## Ti3Si0.75Ge0.25C2 (polycrystal)
Experimental results
Vickers hardness: 2.5 GPa

## TiB2
Experimental results
Vickers hardness: 24 GPa

## Al2O3 (R-3c, ceramic, α, undoped, 94.1% dense, sintered 1410 °C for 2 min)
Experimental results
Vickers hardness: 21 GPa

## HfC
Experimental results
Vickers hardness: 29 GPa

## Ge (300 K)
Experimental results
Vickers hardness: 7.5 GPa

## MoSi2 (polycrystal, as-received, load 2000 mN)
Experimental results
Vickers hardness: 11 GPa

## Y2Si2O7 (γ, approximate)
Experimental results
Vickers hardness: 6 GPa

## MgF2 (298 K)
Experimental results
Vickers hardness: 6 GPa